Reported measurements

Mo (1273 K) | experimental | thermal conductivity 105 W/(m K)
Ag6.5Sb6.5Ge37Te50 (rhombohedral, 300 K) | experimental | thermal conductivity 1.9 W/(m K)
Be (polycrystal, extruded) | experimental | thermal conductivity 179 W/(m K)
Y3Sc2Ga3O12 (Ia-3d, garnet, Ho,Cr,Tm-doped laser crystal) | experimental | thermal conductivity 8.3 W/(m K)
CaO (ceramic, 773 K) | experimental | thermal conductivity 8.1 W/(m K)
ZnS (polycrystal, CVD) | experimental | thermal conductivity 17.22 W/(m K)
Cu0.706Zn0.294 (173 K) | experimental | thermal conductivity 90 W/(m K)
Si (polycrystal, polysilicon) | experimental | thermal conductivity 28 W/(m K)
Al (polycrystal, commercial purity, 99.5% Al) | experimental | thermal conductivity 220 W/(m K)
C (polycrystal, diamond, artificial polycrystalline diamond) | experimental | thermal conductivity 1600 W/(m K)
K8Ga8Sn38 (Pm-3n, clathrate-I, 298 K) | experimental | thermal conductivity 1.4 W/(m K)
SiC (ceramic, hot-pressed, 873 K) | experimental | thermal conductivity 50 W/(m K)